- K3DyCl6 (β): melting point (experimental) 790 °C
- Cl2 (solid): melting point (experimental) -102.5 °C
- Re7B3 (hexagonal, approximate): melting point (experimental) 2000 °C
- Pt (freezing point): melting point (experimental) 1769 °C
- HgCl2: melting point (experimental) 282 °C
- TaN (Fm-3m, fcc): melting point (experimental) 3090 °C
- GaCl3: melting point (experimental) 75 °C
- Mg2P2O7 (monoclinic): melting point (experimental) 1383 °C